Task: give the experimental result for H2O (at 589 nm, ice, 273 to 293 K).
Answer: refractive index 1.309

Task: give the experimental result for Na6Te(MoO4)6(H2O)22 (at 589 nm, greatest principal value).
Answer: refractive index 1.683